InAs (zincblende, direct, 298 K) was studied experimentally, and its band gap equals 0.36 eV. Si (amorphous, approximate value) was studied experimentally, and its band gap equals 1.8 eV.